composition, source, elastic constant C11 [GPa]
"Al67Cu20Fe7Ru6 (icosahedral quasicrystal, 298 K)", measured, 164